BaTiO3 (tetragonal, constant stress, engineered domains, domain size 14 um, along [111], 298 K) | experimental | static permittivity 1960
BaTiO3 (ceramic, tetragonal, at 1 kHz, ~99% dense, 200 nm grain size) | experimental | static permittivity 3700
CaTiO3 (ceramic, at 1 MHz, capacitor ceramic with this main component, 293 K) | experimental | static permittivity 150
Ba0.6Sr0.4TiO3 (film, 10 mol% Mg-doped, at 9.509 GHz, zero bias, on MgO(100)) | experimental | static permittivity 223